Measured properties

| compound | refractive index, measured |
|---|---|
| TiO2 (P42/mnm, rutile, smaller of the two principal indices) | 2.62 |
| Ba2NaNb5O15 (tungsten bronze, in the basal plane) | 2.326 |
| Al4Ta3O13(OH) (P6/m, at 589 nm, simpsonite, in the basal plane) | 2.034 |
| Mg3B7O13Cl (boracite, yellow light, least principal value) | 1.6622 |